Laboratory data

compound	unit cell (measured)
Rh4Si5 (Rh4Si5 type)	a = 12.335 Å, b = 3.508 Å, c = 5.924 Å
Mn(NO3)2 (powder, orthorhombic)	a = 11.96 Å, b = 5.02 Å, c = 9.05 Å
Dy2(W0.6667V1.3333)O7 (Fd-3m, cubic)	a = 10.191 Å
IrBiSe (pyrite type, ordered, 298 K)	a = 6.29 Å
Ni2In (P63/mmc, β, NiAs type)	a = 4.17 Å, c = 5.12 Å
KCl (diffraction calibration standard)	a = 6.292 Å
Fe0.885S (pyrrhotite, defect niccolite)	a = 3.44 Å, c = 5.709 Å
Pu2Si3 (P6/mmm, β-PuSi2, AlB2 type (C32), approximate composition, AlB2-type subcell)	a = 3.884 Å, c = 4.082 Å
V10Re9Rh (Pm-3m, CsCl type)	a = 3.034 Å
Sr3ZnCoO6 (R-3c, K4CdCl6 type)	a = 9.552 Å, c = 10.888 Å
S (R-3, rhombohedral, S6 rings, 298 K)	a = 10.818 Å, c = 4.28 Å
Lu5Ni19B6 (P6/mmm, 298 K)	a = 4.916 Å
SnSe (Fm-3m, film, NaCl type, vapour-deposited lamellae)	a = 5.99 Å
Y0.5Sc0.5CrB4 (298 K)	a = 5.919 Å, b = 11.392 Å, c = 3.415 Å
Sc2NiIr5B2 (P4/mbm, 298 K)	a = 9.221 Å, c = 3.095 Å
Co2Si (Co2Si type, orthorhombic)	a = 4.918 Å, b = 3.737 Å, c = 7.109 Å
CrCl3(H2O)6 ([Cr(H2O)4Cl2]Cl·2H2O isomer)	a = 12.04 Å, b = 6.83 Å, c = 11.64 Å
Fe	a = 2.9 Å
Nb0.75Ti0.25 (polycrystal, bcc, cold-worked wire)	a = 3.291 Å
W0.3325Ta0.3325Mo0.1425Nb0.1425Ni0.05 (Im-3m, powder, bcc, mechanically alloyed 12 h, nanocrystalline, strained)	a = 3.19 Å
Sr2B11O16(OH)5(H2O) (veatchite)	a = 20.81 Å, b = 11.74 Å, c = 6.637 Å
Dy5Ir4Si10 (P4/mbm, Sc5Co4Si10 type)	a = 12.577 Å, c = 4.234 Å
Cs3Rh(NO2)6 (J2_1 or related)	a = 11.3 Å
Cs2MnF4 (tetragonal)	a = 4.31 Å, c = 14.63 Å